- SrB4O7 (orthorhombic): heat of fusion (experimental) 33 kcal/mol
- Ga (pseudotetragonal): heat of fusion (experimental) 1.3 kcal/mol
- PbI2: heat of fusion (experimental) 5.2 kcal/mol
- NaOH(H2O)3.5: heat of fusion (experimental) 5.5 kcal/mol
- Sr: heat of fusion (experimental) 2 kcal/mol
- Ba: heat of fusion (experimental) 1.9 kcal/mol
- H2S: heat of fusion (experimental) 0.57 kcal/mol
- P (white): heat of fusion (experimental) 0.15 kcal/mol
- AlCl3: heat of fusion (experimental) 8.5 kcal/mol
- Sb (metallic): heat of fusion (experimental) 4.7 kcal/mol
- ZnI2: heat of fusion (experimental) 4.5 kcal/mol
- Tl (β): heat of fusion (experimental) 1 kcal/mol